## La2CuO4 (approximate value)
Lab-measured results
Néel temperature: 300 K

## Ba2PrRuO6 (double perovskite)
Lab-measured results
Néel temperature: 117 K